Measured properties

composition, source, quadrupole splitting [mm/s]
"CaFe3Si2O8(OH) (ilvaite, Fe3+ at A site, for Fe, 295 K)", experimental, 1.2
"FeAsS (arsenopyrite, natural mineral, for Fe)", experimental, 1.1
"Zr0.60Cu0.325Fe0.075 (amorphous, for Fe)", experimental, 0.58
"FeSO4(H2O) (szomolnokite, for Fe)", experimental, 2.7
"Fe2O3 (for Fe, 298 K)", experimental, 0.24
"Fe3Si2O5(OH)4 (greenalite, Fe2+ doublet, for Fe)", experimental, 2.8
"Y2Fe14B (4c site, for Fe, 298 K)", experimental, 0.48
"FeNb2O6 (Fe2+, in annealed multiphase sample, for Fe, 298 K)", experimental, 1.5
"FeNi (P4/mmm, L1_0, from magnetic sextet, ordered phase in Santa Catharina meteorite of 35% Ni, for Fe)", experimental, 0.23
"FeS2 (Pa-3, powder, pyrite, mineral in coal, gamma-irradiated 284 Gy; isomer shift fixed in fit, for Fe, 90 K)", experimental, 0.63
"FeNi2S4 (Fd-3m, thiospinel (violarite), low-spin octahedral Fe2+, for Fe, 300 K)", experimental, 0.6
"Fe2N (ε, paramagnetic phase in nitrided Fe-Si surface layer, for Fe)", experimental, 0.28
"Fe8(OH)16CO3 (green rust GR1, Fe(II) doublet D1, for Fe, 78 K)", experimental, 3
"Fe9O3(Si6O17)(OH)5 (P21/c, deerite, Fe2+-Fe3+ electron exchange doublet; natural sample, minor Mg, Al, for Fe, 335 K)", experimental, 1.1
"Li1.78FeS2 (powder, Fe site 1, for Fe)", experimental, 0.84
"Gd2FeNbO7 (powder, distorted pyrochlore, inner doublet, one of three Fe sites, for Fe, 298 K)", experimental, 0.97